Values from experiment

Dy (measurement temperature between 1 and 300 K) was studied experimentally, and its bulk modulus equals 38.4 GPa.
As measured, PbMoO4 (I41/a, scheelite type) is found to have a bulk modulus of 64 GPa.
As measured, CaSe is found to have a bulk modulus of 51 GPa.
MgSiO3 (bridgmanite, isothermal, from equation-of-state fit, 300 K) was studied experimentally, and its bulk modulus equals 256.7 GPa.
CdSe (P63mc, wurtzite) was studied experimentally, and its bulk modulus equals 53.7 GPa.
As measured, Rb3C60 (fcc) is found to have a bulk modulus of 22 GPa.
Pd80Si20 (amorphous, metallic glass, derived from measured elastic constants, 298 K) was studied experimentally, and its bulk modulus equals 160 GPa.
Mg2SiO4 (Fd-3m, spinel, adiabatic, Voigt-Reuss-Hill average, 298 K) was studied experimentally, and its bulk modulus equals 184 GPa.